According to lab measurements, ZrO2 (monoclinic, self-diffusion, pO2 0.4 atm, for O, 1073 to 1273 K) has an activation energy of diffusion of 2.4284 eV.
According to lab measurements, SiO2 (amorphous, molecular oxygen diffusion, for O2) has an activation energy of diffusion of 1.1708 eV.